Reported measurements

Experiment gives Eu (total, at twice the Debye temperature) a thermal conductivity of 10 W/(m K).
Experiments find that Pd (1000 K) has a thermal conductivity of 94.2 W/(m K).
Experiment gives Ge (373 K) a thermal conductivity of 47 W/(m K).
Experiments find that Ba(OH)2(H2O)8 has a thermal conductivity of 1.26 W/(m K).
Experiment gives C (Fd-3m, diamond, type IIb, 80 K) a thermal conductivity of 6600 W/(m K).
Experiments find that Cu0.706Zn0.294 (173 K) has a thermal conductivity of 92 W/(m K).
Experiments find that Al2O3 (sapphire, lightly Ti-doped laser crystal) has a thermal conductivity of 33 W/(m K).
Experiment gives NbC (ceramic, pressed and sintered, 2500 K) a thermal conductivity of 44 W/(m K).
Experiment gives Ag a thermal conductivity of 418.5 W/(m K).
Experiment gives Lu2O3 (undoped) a thermal conductivity of 12.2 W/(m K).
Experiments find that HfN (ceramic, 298 K) has a thermal conductivity of 28 W/(m K).
Experiments find that Ag (300 K) has a thermal conductivity of 417.7 W/(m K).
Experiment gives CuO (ceramic, 310.9 K) a thermal conductivity of 17.7 W/(m K).
Experiments find that Ni (99.94% pure, 773 K) has a thermal conductivity of 61.639 W/(m K).
Experiments find that LuVO4 (I41/amd, undoped, approximate literature average, along a) has a thermal conductivity of 7.5 W/(m K).
Experiments find that Os (polycrystal, 573.2 K) has a thermal conductivity of 87 W/(m K).
Experiment gives KAlSi2O6 (leucite, 298 K) a thermal conductivity of 1.5 W/(m K).
Experiment gives Pb0.90Sn0.10S (4.5e+19 carriers per cm³, total, n-type, 1% Sb-doped, 298 K) a thermal conductivity of 2.6 W/(m K).
Experiments find that Cr2GeC (lattice part, RRR 11.5, 298 K) has a thermal conductivity of 10 W/(m K).
Experiment gives Be3Al2Si6O18 (beryl, natural aquamarine, along a, 311 K) a thermal conductivity of 4.36 W/(m K).
Experiments find that Sn (from fitted correlation, 298 K) has a thermal conductivity of 66.799 W/(m K).
Experiment gives SiC (1148 K) a thermal conductivity of 41.9 W/(m K).
Experiment gives RbCl (Fm-3m, rocksalt, 124 K) a thermal conductivity of 7.6 W/(m K).
Experiments find that FeSi2 (p- or n-type thermoelectric material, 670 K) has a thermal conductivity of 3.5 W/(m K).
Experiments find that Sm2(Zr0.6Ce0.4)2O7 (ceramic, defect fluorite, average over temperature) has a thermal conductivity of 1.62 W/(m K).
Experiment gives Ge (bulk, approximate, 298 K) a thermal conductivity of 60 W/(m K).
Experiments find that Pt (573 K) has a thermal conductivity of 75.595 W/(m K).
Experiments find that MoS2 (film, 2 layers, exfoliated, in the basal plane, 300 K) has a thermal conductivity of 77 W/(m K).
Experiment gives Au (99.999% pure, 373 K) a thermal conductivity of 310.52 W/(m K).
Experiments find that Fe (Armco, 99.92% pure, 293 K) has a thermal conductivity of 73.169 W/(m K).
Experiments find that V (873 K) has a thermal conductivity of 37 W/(m K).
Experiments find that C (graphite, pyrolytic, in the basal plane, 303 K) has a thermal conductivity of 1900 W/(m K).